Experimental results

composition & method & static permittivity \\
\hline
PbZr0.44Ti0.56O3 (film, sol-gel film on Pt) & experiment & 1000 \\
PbTiO3 (clamped, along c) & experiment & 31 \\
CdS (P63mc, wurtzite, low frequency, along a) & experiment & 8.45 \\
AlN (film, at 1 kHz, approximate) & experiment & 10 \\
LiNbO3 (clamped, Curie temperature 1165 C, along c) & experiment & 27.9 \\
CdS (labelled cubic but constants have hexagonal symmetry, along c, 298 K) & experiment & 10.3 \\
Mg3Pr4Al44O75 (ceramic, at microwave frequency) & experiment & 14.5 \\
ZrTiO4 (ceramic, ordered (low-temperature form), at 8.5 GHz, 96% dense, slow cooled, cation-ordered) & experiment & 39.7 \\
AlN (RF substrate value) & experiment & 8.8 \\
C (diamond, 298 K) & experiment & 5.5 \\
CaMgSi2O6 (diopside, 298 K) & experiment & 8.02 \\
SrCl2(H2O)6 (P321) & experiment & 8.5 \\